Measured properties

Q: What heat capacity has been measured for Li2B4O7 (298.15 K)?
A: 183 J/(mol K).

Q: What heat capacity has been measured for Ca (298 K)?
A: 26 J/(mol K).

Q: What heat capacity has been measured for KF(H2O)4 (solid)?
A: 239 J/(mol K).

Q: What heat capacity has been measured for Bi2O3 (285 to 370 K)?
A: 118 J/(mol K).

Task: give the experimental result for BeAl2O4 (chrysoberyl, 298 K).
Answer: heat capacity 105 J/(mol K)

Q: What heat capacity has been measured for Nb (polycrystal, annealed, 296 K)?
A: 25 J/(mol K).

Q: What heat capacity has been measured for Sc (hexagonal)?
A: 25 J/(mol K).

Q: What heat capacity has been measured for Os (273 K)?
A: 25 J/(mol K).

Q: What heat capacity has been measured for SrF2 (295 K)?
A: 70 J/(mol K).

Task: give the experimental result for Sn (mean specific heat).
Answer: heat capacity 27 J/(mol K)

Task: give the experimental result for Be (hcp, 293 K).
Answer: heat capacity 17 J/(mol K)

Q: What heat capacity has been measured for Fe3C (300 K)?
A: 106 J/(mol K).

Q: What heat capacity has been measured for FeBr2 (P-3m1, C6, 298.15 K)?
A: 80 J/(mol K).

Task: give the experimental result for Sm2O3 (293 K).
Answer: heat capacity 118 J/(mol K)

Task: give the experimental result for Y3Al5O12 (Nd-doped laser crystal).
Answer: heat capacity 360 J/(mol K)

Task: give the experimental result for Pu (mean over range, 273 to 373 K).
Answer: heat capacity 34 J/(mol K)